formula, source, Curie temperature [K]
La0.7Sr0.25Na0.05Mn0.8Ti0.2O3, measured, 125
CsCoF3 (6L), measured, 50